Praseodymium scandate (PrScO3) exhibits a gap of 4.74 eV.

Silver aluminum oxide (AgAlO2) is a semiconductor. Its gap is 2.95 eV.